When Mg(OH)2 (brucite, mean octahedral distance, for Mg-O) is measured, the bond length is 2.1 Å.
When ZrB2 (P6/mmm, AlB2 type, within flat hexagonal boron net, for B-B) is measured, the bond length is 1.829 Å.